Reported measurements

## PbS (Fm-3m, NaCl type)
Lab-measured results
zone-centre TO phonon: 71 cm⁻¹

## InSb (F-43m, zincblende, 300 K)
Lab-measured results
zone-centre TO phonon: 179.7 cm⁻¹

## Ge (300 K)
Lab-measured results
zone-centre TO phonon: 301 cm⁻¹

## InAs (bulk)
Lab-measured results
zone-centre TO phonon: 217 cm⁻¹

## UO2 (fluorite)
Lab-measured results
zone-centre TO phonon: 281 cm⁻¹

## InSb (300 K)
Lab-measured results
zone-centre TO phonon: 179 cm⁻¹

## MgO (Fm-3m, rock-salt)
Lab-measured results
zone-centre TO phonon: 398 cm⁻¹

## InAs (table mostly at 300 K)
Lab-measured results
zone-centre TO phonon: 218 cm⁻¹